compound	isomer shift (measured) [mm/s]
Pd (dilute 57Fe impurity in host metal, relative to metallic iron, for Fe, 298 K)	0.183
IBr (against ZnTe, 129I scale, for I)	1.23
Gd2(SO4)3 (relative to 155Eu in Pd source, 86.5 keV transition, for Gd, 4.2 K)	0.66
Co0.5Zn0.5Fe2O4 (Fd-3m, spinel, against metallic iron, octahedral B site, for Fe, 298 K)	0.279
Fe (α, relative to alpha-Fe at room temperature; component in Fe-Si powder milled 2-4 days, for Fe, 300 K)	0.01
(Fe0.3Cr0.7)2O3 (Fe3+, relative to Fe foil, for Fe)	0.43
DyFeO3 (relative to alpha-Fe, for Fe, 298 K)	0.39
Fe2O3 (maghemite, against metallic Fe, tetrahedral A site, for Fe, 298 K)	0.24
NiH0.7 (relative to nickel metal; dilute 57Co/57Fe impurity in the hydride, composition approximate, for Fe)	0.44
SnO (orthorhombic, relative to α-Sn, for Sn)	0.6
Mg1.34Fe0.66SiO4 (Pnma, olivine, Fe2+ at M1 site, relative to room-temperature alpha-Fe; lunar olivine, for Fe, 542 K)	1.023
FeNb0.8W0.2O4 (Fe2+ doublet, relative to Rh matrix, for Fe, 300 K)	0.9
Y2Fe14B (8j1 site, vs alpha-Fe, for Fe, 298 K)	-0.06
K3RuCl6 (relative to Ru metal, for Ru)	-0.35
EuCd6 (relative to EuF3/SmF3, 151Eu 21.6 keV, for Eu)	-10.8
FeCr2S4 (thiospinel, centre shift vs Fe, tetrahedral Fe2+, main component, for Fe, 298 K)	0.59
YCo12B6 (relative to alpha-Fe foil, 18h site, 0.5 wt% 57Fe, for Fe, 298 K)	0.1
Pt (relative to Ir metal; 193Ir from Os in Pt host, for Ir)	-0.644
MnI2 (against ZnTe, for I, 1.7 K)	-0.08
Fe2F5(H2O)7 (Fe2+ in Fe(OH2)6 octahedra, relative to metallic iron at RT, for Fe, 298 K)	1.228
YBa2Cu2.95Fe0.05O7 (relative to bcc Fe; component D-2 (Cu1 site); oxygen-loaded at 723 K, oxygen content 7-x, for Fe, 298 K)	-0.01
SnO2 (Sb121 impurity in SnO2, relative to Ni21Sn2B6 (Sb121) source, for Sb, 80 K)	6.91
Eu (against Eu2O3, for Eu, 100 K)	-8.7
Fe (vs alpha-Fe; particles electrochemically reduced on carbon electrode in 4 M KOH at -1.2 V, for Fe)	0